Measured properties

formula, source, refractive index
"Sc2Si2O7 (at 589 nm, thortveitite, least principal value)", experimental, 1.756
"KAlSiO4 (at 589 nm, kaliophilite, hexagonal, least principal value)", experimental, 1.527
"CaSiO3 (amorphous, at 589 nm, glass)", experimental, 1.628
"Mg3B2O6 (at 589 nm, least principal value, 298 K)", experimental, 1.6527
"YAlO3 (doped with 1 at.% Nd, along a, 298 K)", experimental, 1.929
"SiO2 (amorphous, at 3700 nm, fused silica)", experimental, 1.4
"KIO3 (at 589 nm, middle principal value)", experimental, 1.828
"PuCl3(H2O)6 (at 589 nm, least principal value)", experimental, 1.582
"Ca0.95Na0.05Al1.95Si2.05O8 (at 589 nm, anorthite, triclinic, least principal value)", experimental, 1.573
"SiO2 (amorphous, at 3370 nm, vitreous silica, type III silica, 1101 K)", experimental, 1.419
"Ca1.995Fe0.995Al1.935Si3.055O12(OH) (at 589 nm, epidote, natural, middle principal value)", experimental, 1.773
"C (Fd-3m, at 10000 nm, diamond, approximate value, near 1000 cm-1, type II, 298 K)", experimental, 2.4
"FeSiO3 (at 589 nm, orthoferrosilite, greatest principal value)", experimental, 1.788
"FeCO3 (at 589 nm, siderite, mean of principal indices)", experimental, 1.79
"Ge (Fd-3m, at 4300 nm, diamond)", experimental, 4.02
"NaMgF3 (at 589 nm, neighborite, single value for anisotropic crystal)", experimental, 1.364